Reported measurements

- La2O3: work function (measured) 2.5 eV
- W (Richardson T^2 equation): work function (measured) 4.52 eV
- Ag: work function (measured) 4.72 eV
- Ni: work function (measured) 4.85 eV